Measured properties

Researchers measured GaAs (F-43m, zincblende) and found that its refractive index is 3.6.

Researchers measured NaF (at 190 nm) and found that its refractive index is 1.39.

When ZnO (at 598 nm, bulk reference value) is measured, the refractive index is 1.996.

When CaCO3 (at 589.3 nm, calcite, relative to air, along c, 298 K) is measured, the refractive index is 1.4864.

When RbClO4 (orthorhombic) is measured, the refractive index is 1.4701.

Researchers measured SiO2 (amorphous, film, grown in 20 atm steam) and found that its refractive index is 1.474.

Researchers measured Ca2UO2(CO3)3(H2O)11 (Aea2, at 589 nm, liebigite, least principal value) and found that its refractive index is 1.497.

When LiF (at 3000 nm) is measured, the refractive index is 1.367.

When AlAsO4(H2O)2 (Pbca, at 589 nm, mansfieldite, second sample, biaxial positive, least principal value) is measured, the refractive index is 1.622.

When Y3Al5O12 (Ia-3d, at 1064 nm, garnet, Nd-doped) is measured, the refractive index is 1.823.

Researchers measured BaCl2(H2O)2 (monoclinic, yellow light, greatest principal value) and found that its refractive index is 1.664.

When Li2Si2O5 (at 589 nm, middle principal value) is measured, the refractive index is 1.55.